Na4MgGe2Se6 is a semiconductor whose band gap is around 2.53 eV.

Mg2SnS4's band gap is 2.05 eV.

For Mg2Ge, the band gap is about 0.54 eV.

The band gap in Mg3N2 amounts to about 2.8 eV.